By experiment, one obtains for Hg (solid, frozen solid) a density of 14.19 g/cm³.
Measurements on Cs4Ge4Se10 (monoclinic, calculated from X-ray cell) yield a density of 4.26 g/cm³.
Measurements on Mg(OH)2 (brucite, specific gravity of mineral) yield a density of 2.4 g/cm³.
By experiment, one obtains for Ba5Sb4 (Pnma, Gd5Si4 type, X-ray density) a density of 5.37 g/cm³.
By experiment, one obtains for Cu (listed as specific gravity) a density of 8.93 g/cm³.
Measurements on Bi2Ni3Se2 (C2/m, Bi2Ni3S2 type (parkerite), X-ray density) yield a density of 9.21 g/cm³.
Measurements on Ag (500 K) yield a density of 10.375 g/cm³.
Measurements on Ni(IO3)2 (green, 298 K) yield a density of 4.61 g/cm³.